Reported measurements

Task: give the experimental result for Sr2ScCo0.5Fe0.5PO3 (P4/nmm, polycrystal).
Answer: unit cell a = 4.009 Å, c = 15.506 Å

Task: give the experimental result for Ni75Al22W3 (Pm-3m, L1_2, homogenized and aged, 293 K).
Answer: unit cell a = 3.589 Å

Q: What unit cell has been measured for W (cubic, 293 K)?
A: a = 3.165 Å.

Task: give the experimental result for BaBr2 (PbCl2 type).
Answer: unit cell a = 4.95 Å, b = 8.25 Å, c = 9.84 Å

Q: What unit cell has been measured for Be5Co (F-43m, C15b)?
A: a = 5.852 Å.

Task: give the experimental result for Tl2Ba2Ca2Cu3O10 (I4/mmm, 2223, tetragonal I4/mmm).
Answer: unit cell a = 3.9 Å, c = 36 Å

Q: What unit cell has been measured for NdOF (PbCl2 type, metastable, made at high pressure)?
A: a = 3.84 Å, b = 6.28 Å, c = 6.93 Å.

Task: give the experimental result for Be4Si2O7(OH)2 (bertrandite).
Answer: unit cell a = 8.713 Å, b = 15.268 Å, c = 4.568 Å

Q: What unit cell has been measured for Al13Co4 (monoclinic)?
A: a = 15.2 Å, c = 12.3 Å.

Task: give the experimental result for LaRh4P8Ge4 (Im-3, powder, filled skutterudite).
Answer: unit cell a = 8.197 Å

Task: give the experimental result for SrPtGe3 (I4mm, powder, BaNiSn3 type).
Answer: unit cell a = 4.486 Å, c = 10.136 Å

Task: give the experimental result for Na2B12Br12(H2O)8.
Answer: unit cell a = 9.42 Å, b = 16.463 Å, c = 10.244 Å